Experiment gives Mn3GaN0.4 (perovskite, on heating, first-order transition) a Néel temperature of 553 K.
Experiments find that TbSb has a Néel temperature of 15.1 K.
Experiments find that Fe2SiO4 (Pnma, fayalite) has a Néel temperature of 65.1 K.
Experiments find that UAs (first-order transition to commensurate structure) has a Néel temperature of 123.5 K.
Experiment gives NaNiF3 a Néel temperature of 142 K.
Experiment gives (NH4)2FeF5 (β) a Néel temperature of 13 K.
Experiment gives Tb0.3Y0.7 a Néel temperature of 111 K.
Experiment gives ErFeO3 (orthoferrite, canted antiferromagnet, printed as Tc) a Néel temperature of 640 K.
Experiment gives K3Fe(CN)6 a Néel temperature of 0.129 K.
Experiments find that YbPd (Pm-3m, polycrystal, CsCl type) has a Néel temperature of 1.9 K.
Experiment gives Cr1.44Fe0.56O3 a Néel temperature of 216 K.
Experiment gives V2O3 (monoclinic, approximate; coincides with first-order monoclinic-corundum transition) a Néel temperature of 170 K.